compound	Debye temperature (measured) [K]
Zn (fit over the temperature range, calorimetric, 33 to 673 K)	235
Rh (calorimetric, 1.8 to 4.2 K)	512
CuI (γ)	165
Na (from heat capacity at T near half the Debye temperature, calorimetric)	150
K (low-temperature limit, from T^3 term below 0.6 K, calorimetric)	90
Mg1.6Fe0.4SiO4 (Fd-3m, spinel, from heat capacity at 350-700 K, calorimetric)	944
InP (F-43m, sphalerite, from heat capacity at the stated temperature, calorimetric, 273.2 K)	420
Si	650
TaNi2Al (Fm-3m, Heusler)	299
Fe (from low-temperature heat capacity, calorimetric)	430
NaCl (Fm-3m, rocksalt, harmonic high-temperature limit, calorimetric)	290
Ba7.79Ga14.81Si31.40 (polycrystal, from framework atomic displacement parameters, diffraction)	317
Sr8Ga16Ge30 (clathrate, calorimetric)	300
YbCu2Si2 (from T^3 term at 10-14 K, includes 4f electronic contribution, calorimetric)	334
Ni (from specific heat at T near half the Debye temperature, calorimetric)	440
Li (approximate, rounded value)	400
Na (room temperature fit, calorimetric, 298 K)	150
Li	343
Te (trigonal, measured at about half the Debye temperature)	128
PbS (Fm-3m, NaCl type, diffraction, 298 K)	143
Au (high-temperature value, T > theta/5, calorimetric)	185
Mo0.95Re0.05 (bcc)	450
Pr (from heat capacity near T = half theta, calorimetric)	120
Be (from data near half the Debye temperature, calorimetric)	940
InP	420
Ti (zone-refined, resistance ratio 110-145, fit 1.4-4.2 K, calorimetric)	423
CoSb3	307
VC0.83 (Fm-3m, B1 (NaCl type), calorimetric)	466
CdCr2Se4 (90 K)	360
LaNi4Cu (polycrystal, Haucke compound, calorimetric)	337.4
Ti0.596Nb0.404 (from VRH-averaged elastic constants, elastic)	291
Pd (fitted to heat capacity near half the Dulong-Petit value, calorimetric)	275